Experiment gives AlSb (indirect gap, linear near room temperature) a temperature slope of the gap of -0.35 meV/K.
Experiment gives AlAs (indirect gap, linear near room temperature) a temperature slope of the gap of -0.4 meV/K.
Experiments find that AlSb (F-43m, zinc blende, 300 K) has a temperature slope of the gap of -0.3 meV/K.
Experiment gives InAs0.963Bi0.037 (film, optical transmission) a temperature slope of the gap of -0.22 meV/K.
Experiment gives PbTe (Fm-3m, rock-salt) a temperature slope of the gap of 0.47 meV/K.
Experiments find that FeSi2 (β, direct gap, constant pressure, near room temperature, 298 K) has a temperature slope of the gap of -0.323 meV/K.
Experiment gives TlSe a temperature slope of the gap of -0.39 meV/K.
Experiments find that InSb (at Gamma) has a temperature slope of the gap of -0.29 meV/K.
Experiment gives CdTe (optical absorption edge, 116 to 453 K) a temperature slope of the gap of -0.41 meV/K.
Experiments find that SbSI (ferroelectric, below the Curie temperature, thermoabsorption) has a temperature slope of the gap of -2.51 meV/K.
Experiments find that GaN (film, hexagonal, homoepitaxial layer, reflectance, 300 K) has a temperature slope of the gap of -0.36 meV/K.
Experiment gives PbS a temperature slope of the gap of 0.45 meV/K.
Experiments find that GaAs has a temperature slope of the gap of -0.5 meV/K.
Experiments find that ZnSe (F-43m, sphalerite) has a temperature slope of the gap of -0.45 meV/K.
Experiments find that Ge (electrical measurements) has a temperature slope of the gap of -0.35 meV/K.
Experiment gives GaN (P63mc, wurtzite, direct gap) a temperature slope of the gap of -0.42 meV/K.